Laboratory data

As measured, Ti3InN (cubic) is found to have a unit cell of a = 4.19 Å.
Pb2Cu2(SO4)(SeO3)(OH)4 (munakataite) was studied experimentally, and its unit cell equals b = 5.68 Å.
As measured, Ti3Ga (P63/mmc, D0_19 (Ni3Sn type)) is found to have a unit cell of a = 5.74 Å.
As measured, Cu2ZnSnSe4 (tetragonal) is found to have a unit cell of a = 5.69 Å.
As measured, SiO2 (high quartz (hexagonal), high-temperature form, called alpha in source) is found to have a unit cell of a = 5.01 Å, c = 5.47 Å.
As measured, Nd (high-temperature form, above 868 C) is found to have a unit cell of a = 4.13 Å.
Y3Ga3.8In0.2CrO12 (Ia-3d, garnet) was studied experimentally, and its unit cell equals a = 12.31 Å.
Mn2VO4 (Fd-3m, spinel) was studied experimentally, and its unit cell equals a = 8.57 Å.
As measured, VH0.94 (β, body-centred tetragonal) is found to have a unit cell of a = 3.02 Å, c = 3.36 Å.
Nd5Co19B6 (P6/mmm, 298 K) was studied experimentally, and its unit cell equals a = 5.12 Å.
As measured, Al3Co (Z-Al3Co (monoclinic)) is found to have a unit cell of a = 39.84 Å, b = 8.15 Å, c = 32.23 Å.
As measured, Hg4GeS6 (low-temperature, monoclinic) is found to have a unit cell of a = 12.35 Å.